{"formula": "V3Si0.2Sn0.8 (Pm-3n, Cr3Si type)", "source": "lab-measured", "superconducting temperature [K]": 6.4}
{"formula": "Ba8Si46 (Pm-3n, polycrystal, type I clathrate, nominal composition, possibly Ba deficient)", "source": "lab-measured", "superconducting temperature [K]": 8}
{"formula": "Ti50Nb35Si15 (amorphous)", "source": "lab-measured", "superconducting temperature [K]": 5}
{"formula": "Al (Fm-3m, fcc)", "source": "lab-measured", "superconducting temperature [K]": 1.2}
{"formula": "Nb3Ga (stoichiometric)", "source": "lab-measured", "superconducting temperature [K]": 21}
{"formula": "La (cubic, zero magnetic field)", "source": "lab-measured", "superconducting temperature [K]": 5.8}
{"formula": "YBa2Cu4O8 (zero resistance)", "source": "lab-measured", "superconducting temperature [K]": 85}
{"formula": "LaFePO (P4/nmm, ZrCuSiAs type, approximate)", "source": "lab-measured", "superconducting temperature [K]": 4}